Values from experiment

compound & method & melting point [°C] \\
\hline
Tl2TeBr6 & experiment & 536 \\